In the laboratory, Co3(AsO4)2(H2O)8 (C2/m, erythrite, specific gravity of mineral) shows a density of 3 g/cm³.

According to lab measurements, NbSi2 (P6222, C40) has a density of 5.7 g/cm³.

In the laboratory, Co (293 K) shows a density of 8.9 g/cm³.

According to lab measurements, KHS has a density of 1.7 g/cm³.

In the laboratory, NiO (Fm-3m, NaCl structure) shows a density of 6.8 g/cm³.

According to lab measurements, K3Fe(CN)6 (85 K) has a density of 1.9 g/cm³.

According to lab measurements, As2O3 (printed as specific gravity) has a density of 3.9 g/cm³.

According to lab measurements, Pb4Bi6S13 (cannizzarite, measured on natural mineral) has a density of 6.7 g/cm³.